{"formula": "PuO2 (298 K)", "source": "experimental", "density [g/cm³]": 11.46}
{"formula": "MgCaAl(PO4)2(OH)(H2O)4 (overite, orthorhombic)", "source": "experimental", "density [g/cm³]": 2.47}
{"formula": "Fe3Ga4 (C2/m, Fe3Ga4 type, monoclinic)", "source": "experimental", "density [g/cm³]": 7.58}
{"formula": "Cu3(CO3)2(OH)2 (azurite, printed as specific gravity)", "source": "experimental", "density [g/cm³]": 3.77}
{"formula": "RbNiF3 (P63/mmc, 6H, X-ray density)", "source": "experimental", "density [g/cm³]": 4.742}
{"formula": "VBr2 (298 K)", "source": "experimental", "density [g/cm³]": 4.52}
{"formula": "Cu2CoGeS4 (tetragonal, from X-ray lattice parameters)", "source": "experimental", "density [g/cm³]": 4.36}
{"formula": "SnO2 (cassiterite, approximate, natural mineral)", "source": "experimental", "density [g/cm³]": 7}
{"formula": "Na6Mg2SO4(CO3)4 (Fd-3, tychite)", "source": "experimental", "density [g/cm³]": 2.549}
{"formula": "CaS (Fm-3m, oldhamite, at STP)", "source": "experimental", "density [g/cm³]": 2.602}
{"formula": "KGa(SO4)2(H2O)12", "source": "experimental", "density [g/cm³]": 1.895}
{"formula": "InSb (F-43m, powder, sphalerite, calculated from lattice parameter, 293 K)", "source": "experimental", "density [g/cm³]": 5.782}
{"formula": "Cu7.33Pb1.33Bi11.33S22 (padĕraite, calculated from X-ray cell)", "source": "experimental", "density [g/cm³]": 6.691}
{"formula": "HI (corrected to 0 K, 0 K)", "source": "experimental", "density [g/cm³]": 3.58}
{"formula": "NaCaB5O9(H2O)8 (ulexite, specific gravity of mineral)", "source": "experimental", "density [g/cm³]": 1.95}
{"formula": "LaOF", "source": "experimental", "density [g/cm³]": 6.02}